Laboratory data

compound, source, unit cell
"Mn7C3 (oP40, Mn7C3 type)", experimental, "a = 4.546 Å, b = 6.959 Å, c = 11.976 Å"